Measured properties

ZnSe (Se-rich anneal, approximate, below about 4e18 In per cm3, for In, 1023 K) by measurement -> diffusion coefficient 4e-11 cm²/s
Si (for Au, 1273 K) by measurement -> diffusion coefficient 4e-07 cm²/s